Values from experiment

composition	linear thermal expansion coefficient (lab-measured) [10⁻⁶/K]
ZnSe (300 K)	7.6
TiC (Fm-3m, NaCl type, nominal 20-1000 C mean, from bond distances, 293 to 1273 K)	8
Nb2Be17 (mean, 80-2700 F, 300 to 1755 K)	15.8
Zn (polycrystal, hexagonal, 298 K)	29.2
VN (4.5% porosity, 293 to 1373 K)	8.1
Ce2O3 (hexagonal, mean)	12.1
Pb (100 K)	25.4
Sb (313 K)	11.52
Zr (hexagonal, in the basal plane, 298 K)	4.5
TiO2 (along c, 300 K)	8.97
SiO2 (amorphous, 213 to 293 K)	0.35
Cr (body centered cubic, 298 to 773 K)	8.85
Cu3SbSe4 (sphalerite type)	12.4
Ni3Al (Pm-3m, L1_2)	16
MgAl2O4 (Fd-3m, spinel, 298 to 1773 K)	9.17
ZrC (Fm-3m, B1)	6.73